Al (film, at 600 nm, freshly evaporated mirror coating) | experimental | reflectance 91.1 %
TlBr (at 23000 nm, residual-ray band) | experimental | reflectance 15.1 %
Pd3HgTe3 (at 470 nm, temagamite, R1) | experimental | reflectance 51.8 %
Au ((110) face, at 1240 nm, electropolished) | experimental | reflectance 99.2 %
Pd (at 1200 nm) | experimental | reflectance 78 %
UO2 (Fm-3m, at 600 nm, uraninite) | experimental | reflectance 16 %
Pt (film, at 600 nm, freshly evaporated mirror coating, 293 K) | experimental | reflectance 70 %
CaCO3 (at 33000 nm, calcite, in the basal plane) | experimental | reflectance 64.5 %